Experiments find that Cu (pure, 288 K) has a resistivity of 1.62 μΩ cm.
Experiment gives Fe (373 K) a resistivity of 15 μΩ cm.
Experiments find that Tc (373 K) has a resistivity of 22.62 μΩ cm.
Experiment gives Mg (hexagonal) a resistivity of 4.299 μΩ cm.
Experiments find that Ag4Sn (P63/mmc, Mg type (hP2)) has a resistivity of 58.1 μΩ cm.
Experiments find that Ni0.78Fe0.22 (fcc, 78.5% Ni, quenched from 600 C) has a resistivity of 16 μΩ cm.
Experiments find that Zn (conductivity, dc, 298 K) has a resistivity of 5.99 μΩ cm.
Experiment gives Nb (Im-3m, bcc, 200 K) a resistivity of 9.71 μΩ cm.
Experiment gives Pb (cold pressed, 469 K) a resistivity of 36.9 μΩ cm.
Experiments find that Ag0.990Pd0.010 (99 wt% Ag, 293 K) has a resistivity of 2.007 μΩ cm.
Experiment gives CoSi2 (film, co-sputtered, on n+ polysilicon, 300 K) a resistivity of 25 μΩ cm.
Experiments find that W (1000 K) has a resistivity of 24.3 μΩ cm.
Experiment gives WC a resistivity of 15 μΩ cm.
Experiments find that Fe0.887Si0.113 (Fe-6 wt% Si lamination, 300 K) has a resistivity of 76.9 μΩ cm.
Experiment gives Ir (cubic, 273 K) a resistivity of 4.7 μΩ cm.
Experiments find that Pu (δ, temperature not stated; high-temperature phases above room temperature) has a resistivity of 108 μΩ cm.
Experiment gives W20O58 (P2/m, β-tungsten oxide (WO2.9), monoclinic) a resistivity of 5000 μΩ cm.
Experiments find that Al (Fm-3m, fcc, 99.999+% purity, 293 K) has a resistivity of 2.62 μΩ cm.
Experiment gives Cd (polycrystal, annealed at 125 C, 273 K) a resistivity of 6.83 μΩ cm.
Experiment gives Sr (500 K) a resistivity of 22.2 μΩ cm.
Experiment gives Cu0.140Au0.860 (273 K) a resistivity of 7.25 μΩ cm.
Experiments find that Nb (Im-3m, bcc, 293 K) has a resistivity of 17.1 μΩ cm.
Experiments find that YSi (293 K) has a resistivity of 51 μΩ cm.
Experiments find that Ti2AlC0.5N0.5 (MAX phase, residual resistivity ratio 2.86, 300 K) has a resistivity of 36 μΩ cm.